Laboratory data

Bi2Te3 (815 K) | experimental | density 7.525 g/cm³
CuLuPbS3 (orthorhombic, calculated from X-ray cell) | experimental | density 7.124 g/cm³
Pb9As4S15 (gratonite, rhombohedral) | experimental | density 6.22 g/cm³
HgCl2 (given as specific gravity) | experimental | density 5.44 g/cm³
Cu(OH)IO3 (orthorhombic) | experimental | density 4.873 g/cm³
KNO3 (niter, given as specific gravity) | experimental | density 2.109 g/cm³
SrCrO4 (P21/c, monoclinic, 288 K) | experimental | density 3.895 g/cm³
(H3O)Fe(SO4)2 | experimental | density 2.45 g/cm³
AgSbSe2 (rhombohedral) | experimental | density 6.6 g/cm³
V (Im-3m, bcc, 293 K) | experimental | density 6.07 g/cm³
PtO | experimental | density 14.1 g/cm³
KCl | experimental | density 1.985 g/cm³